Reported measurements

- Si ((110) face): surface energy (lab-measured) 1.81 J/m²
- SiO2 ((10-11) face, quartz, 77 K): surface energy (lab-measured) 0.41 J/m²
- Ge ((111) face, fracture energy): surface energy (lab-measured) 1.1 J/m²
- SiO2 ((11-20) face, quartz, 298 K): surface energy (lab-measured) 0.76 J/m²
- CaCO3 (R-3c, (10-14) face, calcite): surface energy (lab-measured) 0.23 J/m²
- MgO ((100) face, effective fracture surface energy, in liquid N2, 77 K): surface energy (lab-measured) 1.2 J/m²
- NaCl ((100) face, in liquid nitrogen, 77 K): surface energy (lab-measured) 0.3 J/m²
- SiO2 ((10-10) face, quartz): surface energy (lab-measured) 1.03 J/m²
- Si ((111) face, effective fracture surface energy, in liquid N2, 77 K): surface energy (lab-measured) 1.24 J/m²
- Si ((111) face, specific surface energy of cleavage plane, near liquid nitrogen temperature): surface energy (lab-measured) 1.23 J/m²
- BaF2 ((111) face): surface energy (lab-measured) 0.35 J/m²
- Ge ({111} implied): surface energy (lab-measured) 1.06 J/m²
- SiO2 ((10-11) face, quartz, 298 K): surface energy (lab-measured) 0.45 J/m²
- NaCl: surface energy (lab-measured) 0.3 J/m²
- BaF2 ((111) face, extrapolated to 0 K, 0 K): surface energy (lab-measured) 0.35 J/m²
- Si (Fd-3m, (111) face, diamond): surface energy (lab-measured) 1.23 J/m²
- MgO (Fm-3m, (001) face, rock-salt): surface energy (lab-measured) 1.2 J/m²
- BaF2 (fracture surface energy, in liquid N2, 77 K): surface energy (lab-measured) 0.3 J/m²
- NaCl ((100) face, low temperature): surface energy (lab-measured) 0.3 J/m²
- Al2O3 ((10-14) face, 1673 K): surface energy (lab-measured) 0.759 J/m²
- NaCl (solid-vapour): surface energy (lab-measured) 0.3 J/m²
- NaBr ((001) face, extrapolated to 0 K, 0 K): surface energy (lab-measured) 0.178 J/m²
- CaF2 ((111) face, 77 K): surface energy (lab-measured) 0.45 J/m²